Experimental results

| formula | Young's modulus [GPa], measured |
|---|---|
| BaTiO3 (ceramic, typical ceramic, specific gravity 5.60) | 117 |
| W (from single-crystal elastic compliances, along [111], 298 K) | 385 |
| W (293 K) | 398 |
| Ag0.85Cd0.15 | 60 |